compound & method & core-level binding energy [eV] \\
\hline
Sr (M3, for Sr) & experiment & 269 \\
C (graphite, 1s, relative to Fermi level, for C) & experiment & 284.7 \\
LiF (2s, for F) & experiment & 32.7 \\
Nd (4p3/2, for Nd) & experiment & 224.6 \\
NH4CuS4 (2p3/2 main peak, for Cu) & experiment & 931.5 \\
Mo (3p1/2, for Mo) & experiment & 410 \\
Sm (4d5/2, for Sm) & experiment & 129 \\
Y2O3 (O 1s, average of database entries, for O) & experiment & 530 \\
HfO2 (4f5/2, for Hf) & experiment & 18 \\
As40Se45Sb15 (amorphous, film, As 3d, after laser illumination, for As) & experiment & 42.59 \\
ZnO (3d, for Zn) & experiment & 10 \\
Pt (4p3/2, for Pt) & experiment & 519.9 \\
Sn (4s1/2, for Sn) & experiment & 137 \\
La2O2(CO3) (powder, C 1s, carbonate surface species on La2O3 powder, for C) & experiment & 289.7 \\
Pr2O3 (5p, for Pr) & experiment & 23 \\
LiNi0.8Co0.1Mn0.1O2 (2p3/2, fitted Ni2+ component, C 1s = 284.6 eV, for Ni) & experiment & 853.6 \\
Al (film, 2p, metallic Al in vacuum-annealed Al/ZnO film, for Al) & experiment & 72.9 \\
Co (2p3/2, for Co) & experiment & 778 \\
CaCO3 (R-3c, calcite, 1s, untreated mineral surface, for O) & experiment & 530.98 \\
Ce (4d5/2, for Ce) & experiment & 109 \\
Tm (4p1/2, for Tm) & experiment & 381 \\
MgO (film, 1s, C 1s at 284.6 eV, at MgO/Co interface, for Mg) & experiment & 1303.8 \\
B4.55C (polycrystal, rhombohedral, B 1s, B-C bonded component, for B) & experiment & 188.5 \\
SiO2 (2s, for Si) & experiment & 154 \\